## LiNbO3 (at 633 nm, r13, used for 4.2 GHz)
Experimental results
Pockels coefficient: 8.6 pm/V

## LiNbO3 (R3c, r22)
Experimental results
Pockels coefficient: 6.8 pm/V

## LiTaO3 (ferroelectric, 3m, r13, clamped)
Experimental results
Pockels coefficient: 7.9 pm/V

## LiNbO3 (r51, congruent composition)
Experimental results
Pockels coefficient: 28 pm/V

## KH2AsO4 (r63, unclamped (constant stress))
Experimental results
Pockels coefficient: 11 pm/V

## LiIO3 (at 633 nm, hexagonal, r41)
Experimental results
Pockels coefficient: 1.4 pm/V

## BaB2O4 (β, r22 (printed r_yyy))
Experimental results
Pockels coefficient: 2.1 pm/V

## Pb0.92La0.08(Zr0.65Ti0.35)0.98O3 (film, r13, (100)-oriented film on SrTiO3)
Experimental results
Pockels coefficient: 27 pm/V

## Ca2Nb2O7 (at 632.8 nm, monoclinic, r22, clamped)
Experimental results
Pockels coefficient: 25 pm/V

## K0.46Na0.46Li0.08Nb0.92Bi0.08O3 (ceramic, perovskite, effective linear coefficient r_c, poled ceramic)
Experimental results
Pockels coefficient: 200 pm/V

## Ca2Nb2O7
Experimental results
Pockels coefficient: 25 pm/V

## CuCl (at 10600 nm, r41, unclamped)
Experimental results
Pockels coefficient: 3.2 pm/V

## LiNbO3 (r22, unclamped)
Experimental results
Pockels coefficient: 6.6 pm/V

## ZnSe (at 546 nm, zincblende, r41, unclamped)
Experimental results
Pockels coefficient: 2 pm/V

## ZnO (at 396 nm, r51, unclamped)
Experimental results
Pockels coefficient: -3.1 pm/V

## ZnTe (F-43m, at 633 nm, zincblende, r41)
Experimental results
Pockels coefficient: 4 pm/V

## ZnTe (r41)
Experimental results
Pockels coefficient: 4.5 pm/V

## CdTe (at 10600 nm, r231, clamped)
Experimental results
Pockels coefficient: 5.3 pm/V

## RbH2PO4 (r41, unclamped)
Experimental results
Pockels coefficient: 10 pm/V

## ZnO (P63mc, at 630 nm, wurtzite, r13, clamped, magnitude, sign opposite to r33)
Experimental results
Pockels coefficient: 1.4 pm/V

## CdSe (at 3391.3 nm, hexagonal, 6mm, r33, clamped, 298 K)
Experimental results
Pockels coefficient: 4.3 pm/V

## SiO2 (at 630 nm, r11)
Experimental results
Pockels coefficient: 0.29 pm/V

## GaP (at 560 nm, r41, unclamped)
Experimental results
Pockels coefficient: 1.1 pm/V

## Bi12TiO20 (at 633 nm, r41)
Experimental results
Pockels coefficient: 5.8 pm/V

## K2Mg2(SO4)3 (at 546 nm, langbeinite, r41, unclamped)
Experimental results
Pockels coefficient: 0.4 pm/V

## Bi12SiO20 (at 632.8 nm, r41, unclamped)
Experimental results
Pockels coefficient: 4.2 pm/V

## KH2PO4 (r41, 298 K)
Experimental results
Pockels coefficient: 8.6 pm/V

## GaAs (at 1300 nm, r41, unclamped)
Experimental results
Pockels coefficient: -1.3 pm/V

## Sr0.75Ba0.25Nb2O6 (at 546 nm, effective linear coefficient r_c)
Experimental results
Pockels coefficient: 1400 pm/V

## LiTaO3 (at 633 nm, 3m, effective rc, clamped)
Experimental results
Pockels coefficient: 24 pm/V

## GaAs (r41, low-frequency limit, derived from Raman data)
Experimental results
Pockels coefficient: 1.5 pm/V

## NH4H2PO4 (at 633 nm, r63)
Experimental results
Pockels coefficient: 7.8 pm/V